| formula | band gap [eV], measured |
|---|---|
| EuO (occupied 4f7 level to conduction band, approximate, photoemission) | 1.1 |